SrTi(PO₄)₂
Bandgap: 3.6 eV

Bi₁₂TiO₂₀
Bandgap: 3.1 eV

Ba₃Si₆O₁₂N₂
Bandgap: 5.25 eV

Dy₂O₂Bi
Bandgap: 0 eV